Experiment gives P (amorphous, red, amorphous, relative to white P, 298 K) a formation enthalpy of -1.8 kcal/mol.
Experiments find that SiO2 (β-cristobalite, 298 K) has a formation enthalpy of -216.1 kcal/mol.
Experiments find that Ca3(AsO4)2 (298 K) has a formation enthalpy of -796 kcal/mol.
Experiment gives PrCl3(H2O)6 (298 K) a formation enthalpy of -688.5 kcal/mol.
Experiment gives LiBH4 (298 K) a formation enthalpy of -44.6 kcal/mol.
Experiment gives Mn3O4 (291 K) a formation enthalpy of -345 kcal/mol.
Experiment gives HgI2 (yellow, 298 K) a formation enthalpy of -24.6 kcal/mol.
Experiment gives Hg2Br2 (298 K) a formation enthalpy of -49.2 kcal/mol.
Experiments find that ZnCO3 (precipitated) has a formation enthalpy of -194.2 kcal/mol.
Experiments find that Rb2S has a formation enthalpy of -88 kcal/mol.
Experiments find that KCl (from solid metal and gaseous halogen) has a formation enthalpy of -104.4 kcal/mol.
Experiment gives PtBr4 (298 K) a formation enthalpy of -40.6 kcal/mol.
Experiment gives BaO (Fm-3m, rock-salt, 298 K) a formation enthalpy of -133.4 kcal/mol.
Experiment gives Ba3Sb2 (298 K) a formation enthalpy of -175 kcal/mol.
Experiment gives HgO (yellow, precipitated, 298 K) a formation enthalpy of -20.8 kcal/mol.
Experiments find that Al4C3 (298 K) has a formation enthalpy of -51.6 kcal/mol.
Experiments find that Na2SiO3 (amorphous, 298 K) has a formation enthalpy of -368.1 kcal/mol.
Experiment gives TiO (298 K) a formation enthalpy of -124.1 kcal/mol.
Experiment gives ZnSO4(H2O) (298 K) a formation enthalpy of -310.6 kcal/mol.
Experiment gives NiSe1.25 (298 K) a formation enthalpy of -19.85 kcal/mol.
Experiment gives PrH2 (from dissociation pressures) a formation enthalpy of -49.8 kcal/mol.
Experiments find that Na2S2 (298 K) has a formation enthalpy of -94.9 kcal/mol.
Experiment gives Sb2S3 (amorphous, orange, 298 K) a formation enthalpy of -36 kcal/mol.
Experiment gives YbPb3 (Pm-3m, AuCu3 type, 298 K) a formation enthalpy of -35.37 kcal/mol.
Experiment gives TaCl3 (298 K) a formation enthalpy of -130.5 kcal/mol.
Experiments find that GaP (298 K) has a formation enthalpy of -24.4 kcal/mol.
Experiments find that SnO2 (298 K) has a formation enthalpy of -138.8 kcal/mol.
Experiments find that Pr2O3 (cubic, 298 K) has a formation enthalpy of -432.5 kcal/mol.
Experiments find that YbOCl (298.15 K) has a formation enthalpy of -229.9 kcal/mol.
Experiments find that ZrCl4 (298 K) has a formation enthalpy of -231.9 kcal/mol.
Experiments find that NbSi2 (298 K) has a formation enthalpy of -30 kcal/mol.
Experiments find that PrCl3(H2O)7 (298 K) has a formation enthalpy of -759.5 kcal/mol.